Experiments find that MnSO4(H2O) (at 589 nm, monoclinic, middle principal value) has a refractive index of 1.595.
Experiments find that CaSi2AlGaO8 (at 589 nm, least principal value) has a refractive index of 1.604.
Experiments find that PbCl2 (at 589 nm, cotunnite) has a refractive index of 2.2.
Experiments find that Ca2Mg5Si8O22(OH)2 (C2/m, at 589 nm, tremolite, least principal value) has a refractive index of 1.608.
Experiment gives Al2O3 (R-3c, corundum, sapphire gemstone) a refractive index of 1.77.
Experiments find that PbCrO4 (at 671 nm, crocoite, greatest principal value) has a refractive index of 2.66.
Experiment gives Cu (film, at 650 nm, evaporated on glass, annealed or aged) a refractive index of 0.13.
Experiments find that NaCl (at 248 nm) has a refractive index of 1.65.
Experiments find that Mn16(AsO2OH)3(Si12O30)(OH)14 (at 589 nm, schallerite, along c) has a refractive index of 1.679.
Experiments find that MgF2 (at 4000 nm) has a refractive index of 1.349.
Experiments find that TeO2 (P41212, at 404.7 nm, paratellurite, along c) has a refractive index of 2.6167.
Experiments find that Sn (film, at 730 nm, 293 K) has a refractive index of 2.18.
Experiments find that K2Cd(CN)4 (at 589 nm, 298 K) has a refractive index of 1.4213.
Experiments find that LiB3O5 (at 500 nm, least principal value, 298 K) has a refractive index of 1.58.
Experiment gives SnO2 (P42/mnm, at 653 nm, cassiterite, along c) a refractive index of 2.0874.
Experiment gives KAlSi3O8 (at 589 nm, microcline, triclinic, least principal value) a refractive index of 1.5185.
Experiments find that Al2O3 (R-3c, at 500 nm, sapphire, in the basal plane, 298 K) has a refractive index of 1.774.
Experiment gives H2O (at 589 nm, ice) a refractive index of 1.305.
Experiments find that Mg(BO2)2(H2O)3 (P42/m, at 589 nm, pinnoite, in the basal plane) has a refractive index of 1.565.
Experiment gives Na2Al2Si3O10(H2O)2 (at 589 nm, natrolite, mean of the principal indices) a refractive index of 1.48.
Experiments find that CsTb(SO4)2(H2O)4 (P21/c, at 665 nm, least principal value) has a refractive index of 1.532.
Experiments find that CdS (at 515 nm, uniaxial crystal, in the basal plane) has a refractive index of 2.747.
Experiments find that BaNa2Al4Si4O16 (at 589 nm, banalsite, natural mineral, near-ideal composition, greatest principal value) has a refractive index of 1.5775.
Experiments find that LiNbO3 (at 800 nm, along c) has a refractive index of 2.1745.
Experiment gives Na2H2P2O7(H2O)6 (at 589 nm, monoclinic) a refractive index of 1.4645.
Experiment gives CeO2 (at 400 nm) a refractive index of 2.749.
Experiments find that Ca0.45Fe1.55Si2O6 (at 589 nm, clinopyroxene, middle principal value) has a refractive index of 1.761.
Experiments find that Be3Al2(SiO3)6 (at 589.3 nm, beryl, emerald, approximate, varies between samples, along c) has a refractive index of 1.575.
Experiment gives BaS (at 589 nm) a refractive index of 2.15.
Experiment gives As2S3 (amorphous, glass, infrared window material) a refractive index of 2.4.
Experiment gives Au (film, at 560 nm, approximate) a refractive index of 0.31.
Experiments find that ZnS (infrared window material) has a refractive index of 2.2.